Experimental results

composition, source, unit cell
NpI3 (PuBr3 type), experimental, "a = 4.3 Å, b = 14.03 Å, c = 9.95 Å"
ZrI2 (α), experimental, "a = 6.821 Å, b = 3.741 Å, c = 14.937 Å"
"Cs2LiTbBr6 (Fm-3m, elpasolite (cubic K2NaAlF6 type))", experimental, a = 11.073 Å
ZnMnCrO4 (spinel), experimental, a = 8.35 Å
"Ni10P3Sn5 (Ni10P3Sn5 type, triclinic, annealed at 700 °C, in Ni-P-Sn multiphase sample)", experimental, b = 8.418 Å
BaBr2(H2O), experimental, "a = 4.59 Å, b = 9.41 Å, c = 11.59 Å"
Rb2Pt(SCN)6 (K2Pt(SCN)6 type), experimental, "a = 6.75 Å, c = 10.47 Å"
"TlBr (film, TlI type)", experimental, "a = 4.39 Å, b = 12.5 Å, c = 4.96 Å"